Values from experiment

- HgCl2 (293 K): density (experimental) 5.4 g/cm³
- CrBe2: density (experimental) 4.2 g/cm³
- MnO2 (α): density (experimental) 4.2 g/cm³
- Mg (hcp, 293 K): density (experimental) 1.7 g/cm³